Laboratory data

## Cu2BaGeS4 (trigonal, calculated from X-ray cell)
Lab-measured results
density: 4.432 g/cm³

## FeCl2 (rhombohedral)
Lab-measured results
density: 3.16 g/cm³

## HfN (film, fcc)
Lab-measured results
density: 14 g/cm³

## CuFe2O4 (tetragonal spinel)
Lab-measured results
density: 5.35 g/cm³

## Ca (fcc)
Lab-measured results
density: 1.56 g/cm³

## HgTe (coloradoite)
Lab-measured results
density: 8 g/cm³

## BaTiSi3O9 (P-6c2, benitoite)
Lab-measured results
density: 3.65 g/cm³

## BaPd(OH)4(H2O) (orthorhombic, measured directly)
Lab-measured results
density: 3.83 g/cm³